Experimental results

Nd4S3(Si2O7) (tetragonal) | measured | unit cell a = 11.986 Å, c = 14.064 Å